Co2Nb
Bandgap: 0 eV

Pb3Nb4O13
Bandgap: 2.95 eV